Measured properties

As measured, Mg2Al4Si5O18 (cordierite, mean of four bonds, tetrahedral Al site T26, for Al-O) is found to have a bond length of 1.742 Å. As measured, Cd2P2O7 (mean over all PO4 tetrahedra, for P-O) is found to have a bond length of 1.54 Å. As measured, Fe40Ni40P20 (amorphous, for Ni-P, 298 K) is found to have a bond length of 2.3 Å. CoOOH (R-3m, for Co-O) was studied experimentally, and its bond length equals 1.94 Å. BaI2 (Pnma, PbCl2 type, mean over 9-coordinate shell, for Ba-I) was studied experimentally, and its bond length equals 3.67 Å. As measured, Nd2(SO4)3(H2O)8 (to O(10), one of eight Nd-O, for Nd-O) is found to have a bond length of 2.398 Å. TmS (Fm-3m, NaCl type (B1), for Tm-S) was studied experimentally, and its bond length equals 2.71 Å. As measured, CrBr3 (for Cr-Br) is found to have a bond length of 2.58 Å. Na2Cr2O7(H2O)2 (P21, shortest Cr-O distance, Cr(2)-O(4), for Cr-O) was studied experimentally, and its bond length equals 1.586 Å. As measured, FeTiO3 (R-3, ilmenite, shorter of two Fe-O distances, for Fe-O) is found to have a bond length of 2.07 Å. As measured, Pb2O3 (monoclinic, Pb(IV)-O, mean in octahedron, for Pb-O) is found to have a bond length of 2.18 Å. As measured, Co3(AsO4)2 (P21/c, As(1)-O(13), for As-O) is found to have a bond length of 1.688 Å. Fe3(SO4)4(H2O)14 (P-1, roemerite, S(2)-O(6), for S-O) was studied experimentally, and its bond length equals 1.458 Å. As measured, Lu3Ga5O12 (Ia-3d, garnet, longer of two Lu-O distances, for Lu-O) is found to have a bond length of 2.3927 Å. RuO2 (rutile type, four of the six M-X bonds, for Ru-O) was studied experimentally, and its bond length equals 1.985 Å. As measured, LiAlB2O5 (C2/c, powder, shortest of four, for Al-O) is found to have a bond length of 1.717 Å.